Values from experiment

composition, source, magnetic order
CePtAl2 (polycrystal), lab-measured, ferromagnetic